In the laboratory, Ag (Fm-3m, fcc) shows a vacancy formation energy of 1.1 eV. According to lab measurements, Si (neutral vacancy, for Si) has a vacancy formation energy of 3.6 eV.